Molybdenum borosilicide is a metallic conductor, and has no gap. For Mo3Re, the gap is zero.